Values from experiment

In the laboratory, ZnI2 shows a melting point of 450 °C. In the laboratory, NbB2 (hexagonal) shows a melting point of 2900 °C. In the laboratory, RbPb3.5Bi11.4Se20 (congruent) shows a melting point of 667 °C. According to lab measurements, Pb (rounded to nearest 10 C) has a melting point of 330 °C. In the laboratory, Sm2O2S (hexagonal) shows a melting point of 1980 °C. According to lab measurements, H2O2 (solid) has a melting point of -0.89 °C. According to lab measurements, Cu6Sn5 (η, incongruent) has a melting point of 415 °C. According to lab measurements, Mo (bcc) has a melting point of 2620 °C. In the laboratory, Zn3Sb2 shows a melting point of 568 °C. According to lab measurements, S (α-orthorhombic, metastable, to S8 liquid) has a melting point of 113 °C. According to lab measurements, As2S3 (P21/c, monoclinic) has a melting point of 300 °C. According to lab measurements, SF6 has a melting point of -50 °C. According to lab measurements, Mn3O4 has a melting point of 1540 °C. In the laboratory, SrTiO3 (Pm-3m, perovskite) shows a melting point of 2060 °C. According to lab measurements, WC (approximate) has a melting point of 2780 °C. According to lab measurements, SrTiO3 has a melting point of 2080 °C. In the laboratory, K3GaF6 (γ) shows a melting point of 1000 °C. In the laboratory, Pt2Si (congruent) shows a melting point of 1100 °C. According to lab measurements, Cu2SnS3 has a melting point of 855 °C. According to lab measurements, Al2O3 (ceramic, hot-pressed) has a melting point of 2050 °C. According to lab measurements, Zn(NO3)2(H2O)4 has a melting point of 45 °C. In the laboratory, Pm shows a melting point of 1040 °C. In the laboratory, Ce (bcc) shows a melting point of 798 °C. According to lab measurements, SrBi2B2O7 (incongruent) has a melting point of 750 °C. In the laboratory, Co2Si shows a melting point of 1330 °C. In the laboratory, SiO2 (P213, β-cristobalite) shows a melting point of 1730 °C. In the laboratory, KSr2Br5 shows a melting point of 572 °C. In the laboratory, ZnLa2Se4 (incongruent) shows a melting point of 1430 °C. According to lab measurements, NbO2 has a melting point of 1920 °C. In the laboratory, Al(BrO3)3(H2O)9 shows a melting point of 62 °C. According to lab measurements, NaV3O8 has a melting point of 668 °C. In the laboratory, CsH(NO3)2 shows a melting point of 100 °C.